Laboratory data

According to lab measurements, Mg2Al4Si5O18 (at 589 nm, cordierite, least principal value) has a refractive index of 1.521.
According to lab measurements, MgSiO3 (Pbca, at 589 nm, enstatite (orthorhombic), synthetic, middle principal value) has a refractive index of 1.653.
According to lab measurements, Rb2Cr2O7 (at 589 nm, least principal value) has a refractive index of 1.712.
According to lab measurements, (Na3PO4(H2O)11)4NaNO3 (at 589 nm, in the basal plane) has a refractive index of 1.444.
According to lab measurements, Al2SiO5 (at 589 nm, sillimanite, mean of principal indices) has a refractive index of 1.666.
In the laboratory, KAl11O17 (at 589 nm, β-alumina, least principal value) shows a refractive index of 1.64.
In the laboratory, Ca2FeSi2O7 (at 589 nm, least principal value) shows a refractive index of 1.673.
According to lab measurements, CaSiO3 (at 589 nm, wollastonite, single listed value) has a refractive index of 1.632.
According to lab measurements, Pb5(AsO4)3Cl (at 589 nm, apatite, along c) has a refractive index of 2.128.
In the laboratory, ZnSe (film, nominal value) shows a refractive index of 2.44.
According to lab measurements, Si (amorphous, film, at 2500 nm, RF magnetron sputtered, from Tauc-Lorentz-Urbach dispersion fit to transmittance) has a refractive index of 3.164.
According to lab measurements, As2Se3 (amorphous, at 3000 nm) has a refractive index of 2.799.
According to lab measurements, BaSO4 (powder, barite, mean index of pigment) has a refractive index of 1.64.
In the laboratory, GaN (at 1000 nm) shows a refractive index of 2.32.
In the laboratory, BaF2 (at 589 nm, 8-coordinated Ba) shows a refractive index of 1.475.
In the laboratory, MnWO4 (at 589 nm, huebnerite, greatest principal value) shows a refractive index of 2.32.
In the laboratory, BaMnF4 (Cmc21, at 589.3 nm, middle principal value) shows a refractive index of 1.499.
According to lab measurements, Fe3(AsO4)2(OH)3(H2O)5 (P-43m, at 589 nm, pharmacosiderite, n or nY, greenish natural crystal) has a refractive index of 1.704.
According to lab measurements, SiO2 (amorphous, at 600 nm, fused silica, from Sellmeier fit) has a refractive index of 1.458.
In the laboratory, AlO(OH) (at 589 nm, diaspore, least principal value) shows a refractive index of 1.702.
According to lab measurements, K2CuCl4(H2O)2 (at 486 nm, in the basal plane) has a refractive index of 1.6549.
In the laboratory, CdS (P63mc, at 589 nm, wurtzite, in the basal plane) shows a refractive index of 2.501.
According to lab measurements, KCl (at 5000 nm) has a refractive index of 1.4705.
According to lab measurements, PbMoO4 (at 633 nm, along c) has a refractive index of 2.262.
In the laboratory, BaB2O4 (at 1064 nm, along c) shows a refractive index of 1.5422.
In the laboratory, AlF3 (film, at 600 nm) shows a refractive index of 1.384.
According to lab measurements, ZnO (at 589 nm, along c, 298 K) has a refractive index of 2.024.
According to lab measurements, SrSO4 (at 486 nm, celestine, middle principal value, 293 K) has a refractive index of 1.6296.
In the laboratory, C (monolayer, at 550 nm, graphene) shows a refractive index of 2.4.
In the laboratory, SrSiO3 (at 589 nm, middle principal value) shows a refractive index of 1.599.
In the laboratory, Na0.2Ca0.8Al1.8Si2.2O8 (at 589 nm, low-temperature plagioclase (bytownite), greatest principal value) shows a refractive index of 1.579.
In the laboratory, K2PtCl4 (middle principal value) shows a refractive index of 1.682.